Values from experiment

## DyCu2Si2 (I4/mmm, ThCr2Si2 type, for Dy, 150 to 300 K)
Measured results
effective paramagnetic moment: 10.58 μB

## EuC2 (for Eu)
Measured results
effective paramagnetic moment: 8.04 μB

## PuRh3 (Curie-Weiss fit with constant term, for Pu)
Measured results
effective paramagnetic moment: 1 μB

## MnTe (P63/mmc, NiAs type, for Mn)
Measured results
effective paramagnetic moment: 6.1 μB